composition & method & thermal conductivity [W/(m K)] \\
\hline
Cr & experiment & 91 \\
Fe & experiment & 73 \\
Co3Si (293 K) & experiment & 13 \\
Al6Si2O13 (ceramic, mullite, 1273 K) & experiment & 4.2 \\
Cu (99.999% pure, annealed, 150 K) & experiment & 450 \\
CuBr (F-43m, sphalerite, 300 K) & experiment & 1.2 \\
BN (ceramic, hot-pressed, perpendicular to pressing direction, 573 K) & experiment & 29 \\
BeO (ceramic, typical substrate value) & experiment & 250 \\
CaO (ceramic, 373 K) & experiment & 14 \\
Cu0.581Ni0.419 (293 K) & experiment & 23 \\
C (Fd-3m, diamond, 194 K) & experiment & 3600 \\
LiF (typical, depends on purity and specimen size, 0.6 K) & experiment & 2 \\
TaB2 (P6/mmm, AlB2 type, 473 K) & experiment & 14 \\
CaSO4 (anhydrite, along c, 298 K) & experiment & 5.9 \\
Al2O3 (ceramic) & experiment & 30 \\
AlN (ceramic, 1273 K) & experiment & 50 \\
Fe (polycrystal, vacuum-melted electrolytic iron, mean grain count 170, 273 K) & experiment & 90 \\
Si3N4 (ceramic, sintered with GdH2 additive, 24 h at 1900 °C) & experiment & 135 \\
SiC (ceramic, pressureless sintered, <1% foreign phase, 295 K) & experiment & 90 \\
ThB6 (293 K) & experiment & 45 \\
Ni (100 K) & experiment & 165 \\
MgAg0.97Sb0.99 (polycrystal, nanostructured, grains below 20 nm, 298 K) & experiment & 0.7 \\
BeO (ceramic, substrate ceramic, density 2.9 g/cm3) & experiment & 260 \\
TiC (typical value, 873.2 K) & experiment & 37 \\
Zn (600 K) & experiment & 103 \\
B4C (rhombohedral, 1248 K) & experiment & 16 \\
Zn (room temperature or 0-100 C mean) & experiment & 111 \\
C (diamond) & experiment & 1200 \\
Pd (300 K) & experiment & 72 \\
Al (273 K) & experiment & 235 \\
KAlSi3O8 (microcline, bulk average, natural mineral, from water-saturated powder) & experiment & 2.4 \\
(LaS)1.14NbS2 (polycrystal, lattice part, in-plane direction of sintered sample, in the basal plane, 950 K) & experiment & 1.9 \\